## V2O3 (monoclinic, approximate; first-order, coincides with monoclinic-corundum structural transition)
Experimental results
Néel temperature: 170 K

## Cu2OCl2 (Fddd, melanothallite, approximate value)
Experimental results
Néel temperature: 70 K

## NiCl2(H2O)2 (paramagnetic to first antiferromagnetic phase)
Experimental results
Néel temperature: 7.258 K

## EuFe2As2 (ThCr2Si2 type, ordering of iron moments)
Experimental results
Néel temperature: 200 K

## GdMn2Si2 (I4/mmm, ThCr2Si2 type, Mn sublattice ordering, approximate)
Experimental results
Néel temperature: 450 K

## Cr7S8
Experimental results
Néel temperature: 136 K

## La2CuO4 (strongly dependent on oxygen content)
Experimental results
Néel temperature: 195 K

## LuMn2Si2
Experimental results
Néel temperature: 464 K

## Ca0.75Sr0.25MnO2.98
Experimental results
Néel temperature: 150 K

## Ir2MnAl (L21)
Experimental results
Néel temperature: 500 K

## Dy (helical to paramagnetic)
Experimental results
Néel temperature: 176 K

## URu2Si2 (hidden-order transition with tiny antiferromagnetic moment)
Experimental results
Néel temperature: 17.5 K